Measured properties

## LiH
Lab-measured results
formation enthalpy: -89.96 kJ/mol

## YbCl2 (298 K)
Lab-measured results
formation enthalpy: -800 kJ/mol